Measured properties

composition, source, resistivity [μΩ cm]
Cu0.7059Zn0.2941 (273 K), experimental, 5.9
"As (α, metallic, 293 K)", experimental, 33
"Mg0.955Al0.045 (alloy, composition converted from wt%, 100 K)", experimental, 9.9
W, experimental, 5
Ni (973.2 K), experimental, 41
Cu0.892Mn0.108 (293 K), experimental, 35
Fe (368 K), experimental, 14
"Pu (Fm-3m, polycrystal, δ, average of several samples, low-temperature end of phase range)", experimental, 108
"Re (P63/mmc, hcp, 298 K)", experimental, 17
"CoSi2 (film, epitaxial (100) layer on Si(100), high residual resistivity)", experimental, 17
"Pt0.8481Ir0.1519 (polycrystal, annealed)", experimental, 28
Cu0.99Ti0.01 (1 at.% impurity dissolved in Cu), experimental, 18
"HfN (cubic, 298 K)", experimental, 33
Mo (293 K), experimental, 5.7
La3Te4 (300 K), experimental, 250
"Fe (Im-3m, A2, 273 K)", experimental, 8.7